According to lab measurements, Al2Cu (θ', tetragonal, precipitate in Al-Li alloys) has a unit cell of a = 4.04 Å, c = 5.8 Å. According to lab measurements, Mg3P2 (Ia-3, D5_3 (bixbyite type)) has a unit cell of a = 12.02 Å. In the laboratory, Eu3Te4 (tetragonal) shows a unit cell of a = 12.5 Å, c = 6.4 Å. In the laboratory, CaSiO3 (pseudowollastonite (α), four-layer polytype, triclinic, C-1 cell) shows a unit cell of a = 6.853 Å, b = 11.895 Å, c = 19.674 Å. According to lab measurements, SrBPO5 (trigonal) has a unit cell of a = 6.849 Å. In the laboratory, (NO)3Sm2(NO3)9 (P4132) shows a unit cell of a = 13.458 Å. According to lab measurements, Fe2N (P312, ε) has a unit cell of a = 4.793 Å, c = 4.417 Å. In the laboratory, AgCl (Fm-3m, rock salt) shows a unit cell of a = 5.556 Å.